Values from experiment

Task: give the experimental result for Ca (Fm-3m, fcc).
Answer: standard entropy 9.95 cal/(mol K)